Measured properties

compound & method & band gap [eV] \\
\hline
ZnO (P63mc, wurtzite, direct, at zone centre) & experiment & 3.4 \\